Values from experiment

Researchers measured Ag2CrO4 (one of three distinct distances, for Cr-O) and found that its bond length is 1.63 Å.

Researchers measured SrMoO4 (I41/a, scheelite, mean distance in tetrahedron, for Mo-O) and found that its bond length is 1.766 Å.

When HfTe5 (Cmcm, orthorhombic, for Hf-Te) is measured, the bond length is 2.94 Å.

When Cu7S4 (anilite, Cu(5) site, longest, for Cu-S) is measured, the bond length is 2.35 Å.

Researchers measured Nb6I11 (average within distorted Nb6 cluster, for Nb-Nb) and found that its bond length is 2.85 Å.

When BaS5O6(H2O)2 (triclinic, both central S-S bonds, for S-S) is measured, the bond length is 2.04 Å.

Researchers measured Ho2O3 (Ia-3, Mn2O3 type, mean distance, six-coordinate metal, for Ho-O) and found that its bond length is 2.26 Å.

Researchers measured NiP2 (powder, PdP2 type, mC12, shorter of two P-P bonds, for P-P) and found that its bond length is 2.2 Å.

Researchers measured CuAl2 (I4/mcm, CuAl2 type (C16), for Cu-Al) and found that its bond length is 2.59 Å.

When PtI2 (four-coordinate metal, for Pt-I) is measured, the bond length is 2.597 Å.

Researchers measured ICl2SbCl6 (tetragonal, terminal Cl in cation, for I-Cl) and found that its bond length is 2.31 Å.

Researchers measured Na6Pd(SO3)4(H2O)2 (I41/a, one of two independent anions, for Pd-S) and found that its bond length is 2.316 Å.

Researchers measured Eu2Hf2O7 (Fd-3m, powder, pyrochlore, six long bonds, for Eu-O) and found that its bond length is 2.54 Å.

Researchers measured NaVSe2 (for V-Se) and found that its bond length is 2.59 Å.

Researchers measured Na6B18Se17 (C2/c, average, for B-B, 293 K) and found that its bond length is 1.78 Å.

Researchers measured Al2O3 (R-3c, corundum, mean M-O distance, six-coordinate metal, for Al-O) and found that its bond length is 1.91 Å.